Reported measurements

| formula | optical gap [eV], measured |
|---|---|
| SnO2 (film, 4e+20 carriers per cm³, doped with 1.4 mol% Sb, oxygen-deficient, degenerate n-type) | 4.3 |
| CdTe0.95S0.05 (film, polycrystalline film) | 1.5 |
| In2O3 (film, approximate value) | 3.5 |
| GaN (film, ultrathin printed film, about 4 nm thick, UV-Vis absorption) | 3.3 |
| BiSI (film, orthorhombic, optical absorption spectrum) | 1.6 |
| PdO (Kramers-Kronig analysis, 298 K) | 0.8 |
| SnO2 (P42/mnm, film, rutile, 3 wt% F-doped, direct Tauc plot, sol-gel nanocrystalline film, UV-visible Tauc plot) | 4.0 |
| SiC (P63mc, 6H, exciton energy gap, exciton binding energy not added, 4.2 K) | 3.0 |
| Si (amorphous, film, hydrogenated a-Si:H, PECVD at 160 °C) | 1.9 |
| ZnO (film, 3e+19 carriers per cm³, In-doped 2 wt%, as-deposited) | 3.4 |
| SnO2 (film, corrected for conduction band filling, optical absorption edge) | 3.5 |
| Cs3Sb2I9 (solar-cell active layer) | 2.0 |